Laboratory data

- SiO2 (amorphous, film, wet thermal oxide grown at 950-1050 C, 0.5-1 um thick): Young's modulus (measured) 49 GPa